| compound | melting point [°C], experimental |
|---|---|
| GeH3Cl | -52 |
| S (α, orthorhombic) | 113 |